Laboratory data

As measured, Al (film, at 200 nm, evaporated) is found to have an extinction coefficient of 2.2.
As measured, InP (at 99.1 nm) is found to have an extinction coefficient of 0.861.
Ag (at 690 nm, 298 K) was studied experimentally, and its extinction coefficient equals 4.44.
Ge2Sb2Te5 (film, at 780 nm, crystalline phase, 298 K) was studied experimentally, and its extinction coefficient equals 3.2.
As measured, Ti (film, at 633 nm, sputtered 300 nm film) is found to have an extinction coefficient of 3.28.
Ag (film, at 190 nm, evaporated) was studied experimentally, and its extinction coefficient equals 1.11.
As measured, Si3N4 (amorphous, at 248 nm) is found to have an extinction coefficient of 0.0049.
As measured, Hf (at 124 nm, along c) is found to have an extinction coefficient of 1.22.
As measured, Pt (at 410 nm, 298 K) is found to have an extinction coefficient of 2.92.
Sn (at 589.3 nm, bulk) was studied experimentally, and its extinction coefficient equals 5.3.
Ge2Sb2Te5 (Fm-3m, film, at 650 nm, rock salt) was studied experimentally, and its extinction coefficient equals 4.3.
As measured, Nb (at 622 nm, bulk sample) is found to have an extinction coefficient of 2.52.
As measured, Pd (film, at 1500 nm, indicative, varies with preparation) is found to have an extinction coefficient of 8.12.
In (film, at 1500 nm, 295 K) was studied experimentally, and its extinction coefficient equals 11.
As measured, Al (at 9500 nm) is found to have an extinction coefficient of 86.
Pt (at 668 nm, electrolytic) was studied experimentally, and its extinction coefficient equals 3.66.
As measured, Ta2O5 (film, at 500 nm) is found to have an extinction coefficient of 0.0009.
As measured, Pt (film, at 122 nm, evaporated) is found to have an extinction coefficient of 1.16.
GaAs (at 885.6 nm) was studied experimentally, and its extinction coefficient equals 0.0017.
As measured, Al (at 248 nm) is found to have an extinction coefficient of 2.94.
As measured, ZnTe (film, at 515 nm) is found to have an extinction coefficient of 0.0067.
As measured, Au (at 400 nm, 298 K) is found to have an extinction coefficient of 1.8389.
Ni (film, at 1611 nm) was studied experimentally, and its extinction coefficient equals 7.96.
C (amorphous, at 500 nm, elemental carbon from combustion (soot)) was studied experimentally, and its extinction coefficient equals 0.74.
Au (at 10600 nm) was studied experimentally, and its extinction coefficient equals 53.4.
ZnS (at 30.4 nm) was studied experimentally, and its extinction coefficient equals 0.07.
Cr (at 409 nm, 298 K) was studied experimentally, and its extinction coefficient equals 3.71.
As measured, Cu (at 688.8 nm, 298 K) is found to have an extinction coefficient of 4.05.
Cu (at 600 nm) was studied experimentally, and its extinction coefficient equals 3.35.
Ge (at 827 nm, at photon energy 1.5 eV) was studied experimentally, and its extinction coefficient equals 0.298.
As measured, Au (at 9920 nm, 298 K) is found to have an extinction coefficient of 54.7.
As measured, Ni (at 200 nm, 298 K) is found to have an extinction coefficient of 1.54.